Values from experiment

As measured, NaCl (from mobility, for Ni) is found to have an activation energy of diffusion of 1.0944 eV.